Values from experiment

## BaEr2Se4 (Pnma, CaFe2O4 type)
Measured results
density: 6.58 g/cm³

## PdTe2 (P-3m1, polycrystal, CdI2 type)
Measured results
density: 8.29 g/cm³

## LiNiO2 (R-3m, rhombohedral CsCl2I type)
Measured results
density: 4.81 g/cm³

## ThTi2O6 (C2/m, synthetic, solid-state reaction at 1610 C)
Measured results
density: 6.08 g/cm³